Laboratory data

- Pb (polycrystal, vacuum-distilled, 293 K): density (measured) 11.342 g/cm³
- FeSiO3 (clinoferrosilite, 298 K): density (measured) 4.005 g/cm³
- CaSb10O10S6 (C2/c, sarabauite, X-ray density from cell): density (measured) 4.99 g/cm³
- Au (cubic, 296.5 K): density (measured) 19.283 g/cm³
- N4S4 (291 K): density (measured) 2.24 g/cm³
- NaNH4SeO4(H2O)2 (orthorhombic, 293 K): density (measured) 2.025 g/cm³
- (UO2)3(AsO4)2(H2O)12 (troegerite): density (measured) 3.65 g/cm³
- HfB2 (hexagonal): density (measured) 11.1 g/cm³
- Gd2S3 (α): density (measured) 6.14 g/cm³
- Mg1.87Fe0.13SiO4 (Pnma, forsterite, X-ray density, 293 K): density (measured) 3.298 g/cm³
- RuS2 (Pa-3, laurite, pyrite type): density (measured) 6 g/cm³
- Pt (at STP): density (measured) 21.4 g/cm³
- Ba3(GaF6)2(H2O) (298 K): density (measured) 4.06 g/cm³
- Ni (fcc, commercial purity): density (measured) 8.9 g/cm³
- CaTiSiO5 (titanite, mean specific gravity of gem material): density (measured) 3.53 g/cm³
- OsAsS (P21/c, arsenopyrite type, 298 K): density (measured) 10.03 g/cm³
- Fe(NO3)3(H2O)9 (P21/c): density (measured) 1.81 g/cm³
- Fe2Al4Si5O18 (P6/mcc, Fe-indialite (beryl type), 298 K): density (measured) 2.753 g/cm³
- CS2: density (measured) 1.554 g/cm³
- Zn1.5Ti0.4Zr0.1FeO4 (α): density (measured) 5.19 g/cm³
- NaIn(NCN)2 (orthorhombic, calculated from X-ray cell): density (measured) 3.479 g/cm³
- ZnS (Irtran-2): density (measured) 4.11 g/cm³
- B (crystalline): density (measured) 2.48 g/cm³
- WC (fiber or wire, from specific gravity): density (measured) 15.7 g/cm³
- Tl2SiF6: density (measured) 5.72 g/cm³
- HBO2 (monoclinic): density (measured) 2.045 g/cm³
- La (bcc): density (measured) 5.97 g/cm³
- Mn3(AsO4)(OH)4 (flinkite, given as specific gravity): density (measured) 3.87 g/cm³
- Ca3Si2O7 (kilchoanite, orthorhombic, natural mineral): density (measured) 2.99 g/cm³
- Bi0.8Lu0.2FeO3 (ceramic, rhombohedral perovskite, X-ray density, nominal composition): density (measured) 8.2 g/cm³
- Sc (P63/mmc, alpha, hcp Mg type): density (measured) 2.985 g/cm³
- BaTiO3 (given as specific gravity): density (measured) 5.9 g/cm³